Reported measurements

## Fe3Mo3C (M6C, face-centred cubic, 298 K)
Experimental results
hardness: 13 GPa

## B4C (ceramic, hot pressed, 98% dense)
Experimental results
hardness: 32 GPa

## AlN ((0001) face)
Experimental results
hardness: 18 GPa

## Y2O3 (ceramic, 298 K)
Experimental results
hardness: 7.2 GPa

## MgF2 (ceramic, 298 K)
Experimental results
hardness: 5.7 GPa